Reported measurements

Sm1.6Gd0.4Co15Mn2 (from emu/g using estimated density, 15 kOe maximum field, 300 K) by measurement -> saturation magnetisation 0.98 T
Y2Fe17N3 (P63/mmc, Th2Ni17 type) by measurement -> saturation magnetisation 1.5 T